As measured, In0.42Ga0.58P (direct) is found to have a band gap of 2.0 eV.
CuGaSe2 (thermal gap, 300 K) was studied experimentally, and its band gap equals 1.7 eV.
AlAs (F-43m, zincblende, indirect, minimum at X, 0 K) was studied experimentally, and its band gap equals 2.23 eV.
As measured, PbS (film, direct, unstressed film removed from substrate, magnetoabsorption, 77 K) is found to have a band gap of 0.31 eV.
As measured, ZnS (F-43m, sphalerite, direct, 298 K) is found to have a band gap of 3.56 eV.
Si (0 K value of Varshni fit, 0 K) was studied experimentally, and its band gap equals 1.17 eV.
InAs (F-43m, zincblende, direct, 0 K) was studied experimentally, and its band gap equals 0.43 eV.
Cu2FeSnS4 (I-42m, film, stannite) was studied experimentally, and its band gap equals 1.3 eV.
As measured, CdTe (exciton ground state plus binding energy, reflection, 4.2 K) is found to have a band gap of 1.6 eV.
As measured, InAs (optical, 77 K) is found to have a band gap of 0.43 eV.
As measured, InP (direct, extrapolated to 0 K, electrical, 0 K) is found to have a band gap of 1.42 eV.
As measured, P (bulk form of phosphorene) is found to have a band gap of 0.3 eV.
As measured, Na6Cu8Sn3Se13 (cubic) is found to have a band gap of 1.76 eV.
Cu3SbSe4 (electrical measurements) was studied experimentally, and its band gap equals 0.37 eV.
As measured, Te (bulk) is found to have a band gap of 0.33 eV.
CdTe (bulk (large) crystals) was studied experimentally, and its band gap equals 1.5 eV.